Laboratory data

composition & method & bulk modulus [GPa] \\
\hline
HgTe (adiabatic, 4 K) & experiment & 47.6 \\
Sc & experiment & 60 \\
Fe2SiO4 (Pnma, fayalite (olivine), adiabatic, 298 K) & experiment & 134 \\
K (Im-3m, bcc, 298 K) & experiment & 3 \\
Ce0.8Sm0.2O1.9 (Fm-3m, powder, fluorite) & experiment & 258 \\
Bi (298 K) & experiment & 33.34 \\
Eu (adiabatic, 293 K) & experiment & 13 \\
Ne (fcc, low temperature) & experiment & 1.1 \\
I (298 K) & experiment & 7.7 \\
K (298 K) & experiment & 3.12 \\
MgO (adiabatic, from single-crystal elastic constants, 293 K) & experiment & 162.3 \\
Al (Fm-3m, fcc, extrapolated to 0 K, 0 K) & experiment & 79 \\
KAlSi3O8 (microcline, literature value used as rock-model input) & experiment & 57.8 \\
NaAlSi2O6 (C2/c, jadeite, fitted with K' = 3.4) & experiment & 136 \\
V2GeC & experiment & 201 \\
LaSe (fcc) & experiment & 74 \\
Ca3Al2(SiO4)3 (Ia-3d, grossular garnet, isothermal, 1000 K) & experiment & 152.3 \\
Fe0.95O (wustite, adiabatic) & experiment & 153 \\
P (black) & experiment & 30 \\
Ho (isothermal, 298 K) & experiment & 39.7 \\
Yb (Fm-3m, fcc) & experiment & 13.27 \\
MgO (powder, periclase, isothermal) & experiment & 156 \\
MgAl2O4 (Fd-3m, spinel, natural crystal, adiabatic, before heat treatment, 488 K) & experiment & 204 \\
Kr (solid, isothermal, average of two analyses of measured data, 110 K) & experiment & 1.55 \\
Ca55Mg25Cu20 (amorphous) & experiment & 22.6 \\
CaMgSi2O6 (C2/c, diopside, adiabatic) & experiment & 111.2 \\
Kr (solid, isothermal, 80 K) & experiment & 2.05 \\
ZnS & experiment & 76.3 \\
Al2SiO5 (andalusite, adiabatic, 298 K) & experiment & 162 \\
SnO2 (P42/mnm, cassiterite, isothermal) & experiment & 218 \\
CsCl (Pm-3m, cesium chloride, from stiffness constants) & experiment & 18.27 \\
SrSe & experiment & 45 \\